| Crystal | E_g (eV) |
|---|---|
| cesium titanium bromide | 1.8 |
| titanium monoboride (TiB) | 0 |
| cobalt titanate (CoTiO3) | 2.25 |
| Ti3Sb | 0 |
| Re24Ti5 | 0 |
| bismuth pyrotitanate (Bi2Ti2O7) | 3.0 |